Reported measurements

compound & method & unit cell \\
\hline
Sn17Zn7P22Br8 (Pm-3n, type I clathrate) & experiment & a = 10.725 Å \\
Sr2CdGe2OS6 (tetragonal) & experiment & a = 9.592 Å \\
Mg10Si3O14(OH)4 (superhydrous phase B, 300 K) & experiment & a = 5.102 Å \\
La6NiGe2S14 (hexagonal) & experiment & c = 5.814 Å \\
Sr0.95La0.05F2.05 (Fm-3m, fluorite) & experiment & a = 5.787 Å \\
NiBi (P63/mmc, NiAs type) & experiment & a = 4.078 Å, c = 5.371 Å \\
Rh2P (cubic) & experiment & a = 5.498 Å \\
Nb2N (film, hexagonal, grown on MgO (100) at 10 mTorr) & experiment & a = 3.16 Å, c = 4.9 Å \\
GaN & experiment & a = 3.18 Å, c = 5.17 Å \\
Cu0.644In0.356 (P63/mmc, η, NiAs type) & experiment & a = 4.277 Å, c = 5.249 Å \\
Pd20Te7 (keithconnite, trigonal) & experiment & a = 11.45 Å, c = 11.4 Å \\
KF (298 K) & experiment & a = 5.347 Å \\
SrPd5 (P6/mmm, Cu5Ca type) & experiment & a = 5.411 Å, c = 4.416 Å \\
Co5(OH)9Br (green cobalt hydroxybromide, double-layer structure, disordered interlayer) & experiment & a = 3.13 Å \\
Cu2ZnSnS4 (kesterite) & experiment & a = 5.4 Å, c = 10.9 Å \\
HfN (fcc) & experiment & a = 4.52 Å \\